Laboratory data

Researchers measured Mg (polycrystal, average value, also for its alloys) and found that its Young's modulus is 44.8 GPa. Researchers measured ZnS (multispectral grade, hot isostatically pressed) and found that its Young's modulus is 88.3 GPa. Researchers measured Al2SiO4F2 (topaz) and found that its Young's modulus is 300 GPa. When UO2 (polycrystal, cubic, polycrystal average from single-crystal data, 293 K) is measured, the Young's modulus is 230 GPa. When Pd0.8815Al0.102Ru0.0165 (polycrystal, fcc solid solution, annealed) is measured, the Young's modulus is 139 GPa. Researchers measured Zn (polycrystal) and found that its Young's modulus is 99.047 GPa. Researchers measured Tb and found that its Young's modulus is 58.6 GPa. Researchers measured Al (soft (annealed) state) and found that its Young's modulus is 72 GPa. When MgO (ceramic, 1366 K) is measured, the Young's modulus is 234 GPa. When Fe83B17 (amorphous) is measured, the Young's modulus is 171 GPa. When Pr2Fe14B (polycrystal, sintered, 298 K) is measured, the Young's modulus is 138 GPa. Researchers measured Cr (polycrystal, bcc, swaged arc-cast electrolytic metal, recrystallized at 1200 C, 873 K) and found that its Young's modulus is 202 GPa. When Be (hcp, 298 K) is measured, the Young's modulus is 290 GPa. When Pt (fcc, 298 K) is measured, the Young's modulus is 177 GPa. Researchers measured BeO (ceramic, variable material, about 175 lb/ft3 density, 811 K) and found that its Young's modulus is 255 GPa. Researchers measured HgTe (Hill average from single-crystal stiffnesses, 290 K) and found that its Young's modulus is 39.4 GPa.